Measured properties

Experiment gives Co(NH3)5Cl3 (Pnma, one bond of five, for Co-N) a bond length of 1.98 Å.
Experiments find that V3O5 (V-V distance across shared octahedron faces, for V-V) has a bond length of 2.74 Å.
Experiment gives Cs2Pt(CN)4Cl0.30 (tetragonal, for Pt-Pt) a bond length of 2.86 Å.
Experiments find that Be3P2 (Ia-3, anti-Mn2O3 type, for Be-P) has a bond length of 2.2 Å.
Experiments find that CaBe2P2O8 (P21/c, hurlbutite, P2-O2, for P-O) has a bond length of 1.55 Å.
Experiment gives Bi (α, hR2, for Bi-Bi, 298 K) a bond length of 3.071 Å.
Experiment gives Hg2SO4 (for Hg-O) a bond length of 2.24 Å.
Experiment gives AgAuTe4 (sylvanite, shortest of three Au-Te pairs in distorted octahedron, for Au-Te) a bond length of 2.68 Å.